Measurements on Mn3Co3Si (Pnnm, X phase, directly measured density) yield a density of 6.95 g/cm³.
Measurements on NaCaAlF6(H2O) (P21/c, thomsenolite, calculated from unit cell) yield a density of 2.974 g/cm³.
By experiment, one obtains for KF (Fm-3m, NaCl structure) a density of 2.524 g/cm³.
By experiment, one obtains for Fe3Al2(SiO4)3 (Ia-3d, almandite (garnet), specific gravity of mineral) a density of 4.25 g/cm³.
Measurements on TiO2 (P42/mnm, rutile, natural mineral, specific gravity) yield a density of 4.2 g/cm³.
By experiment, one obtains for Na4SnSe4(H2O)16 (monoclinic, directly measured) a density of 2.2 g/cm³.
Measurements on Pt0.970Au0.030 yield a density of 21.4 g/cm³.
By experiment, one obtains for Sn (initial density of shock-test sample) a density of 7.287 g/cm³.
By experiment, one obtains for CaTiO3 (293 K) a density of 4.1 g/cm³.
Measurements on Mo5Si3 (tetragonal) yield a density of 8.24 g/cm³.
By experiment, one obtains for NaAl11O17 (β-Al2O3, hexagonal, 293 K) a density of 3.31 g/cm³.
By experiment, one obtains for AcBrO (tetragonal, 298 K) a density of 7.9 g/cm³.
By experiment, one obtains for Cu0.52Ni0.48 (constantan, 54 wt% Cu, 46 wt% Ni) a density of 8.89 g/cm³.
Measurements on Pt0.908Ru0.092 yield a density of 20.7 g/cm³.
Measurements on ScPO4 (I41/amd, ZrSiO4 type) yield a density of 3.7 g/cm³.
Measurements on V3Si yield a density of 5.74 g/cm³.
By experiment, one obtains for Ti (α, 293 K) a density of 4.509 g/cm³.
By experiment, one obtains for Rh (printed as specific gravity) a density of 12 g/cm³.
By experiment, one obtains for (NH4)2SO4 (303 K) a density of 1.765 g/cm³.
By experiment, one obtains for BeO (ceramic, 0 to 5% porosity) a density of 3.03 g/cm³.
By experiment, one obtains for PbCl2 (given as specific gravity) a density of 5.85 g/cm³.
Measurements on Na3KAl4Si4O16 (nepheline) yield a density of 2.61 g/cm³.
Measurements on CaMn0.5Ta0.5O3 (orthorhombic perovskite) yield a density of 5.811 g/cm³.
Measurements on MgO (300 K) yield a density of 3.5761 g/cm³.